Zr3Ir
Band gap: 0 eV

Ir3Si5
Band gap: 1.2 eV